Laboratory data

By experiment, one obtains for Gd2O3 (cubic, 293 K) a shear modulus of 55 GPa.

By experiment, one obtains for H2O (hexagonal ice, isotropic average, 270 K) a shear modulus of 3.4 GPa.

By experiment, one obtains for NaCl (treated as isotropic solid) a shear modulus of 15 GPa.

By experiment, one obtains for LiCl (Fm-3m, rock salt, Hill average of single-crystal constants, 295 K) a shear modulus of 19 GPa.

By experiment, one obtains for Pb (Fm-3m, A1 (fcc)) a shear modulus of 5.5 GPa.

Measurements on Pu (α-Pu) yield a shear modulus of 45 GPa.

By experiment, one obtains for Mg0.83Fe0.17O (polycrystal, magnesiowüstite) a shear modulus of 112 GPa.

Measurements on KBr (Fm-3m, rock salt, Hill average of single-crystal constants, 300 K) yield a shear modulus of 7.9 GPa.

Measurements on V (300 K) yield a shear modulus of 47 GPa.

By experiment, one obtains for Au (approximate, depends on sample preparation) a shear modulus of 28 GPa.

Measurements on C (diamond) yield a shear modulus of 500 GPa.

Measurements on Sc (P63/mmc, α, hcp, 300 K) yield a shear modulus of 29 GPa.

Measurements on Cu (along [111]) yield a shear modulus of 30 GPa.

By experiment, one obtains for Ni (polycrystal, nanocrystalline electrodeposit, grain size 30 nm) a shear modulus of 82 GPa.

Measurements on Fe (Im-3m, bcc, along [110], 298 K) yield a shear modulus of 66 GPa.

Measurements on Pd yield a shear modulus of 44 GPa.